PbSe (cubic, 298 K) by measurement -> elastic constant C11 117.8 GPa
CdTe (293 K) by measurement -> elastic constant C11 53.8 GPa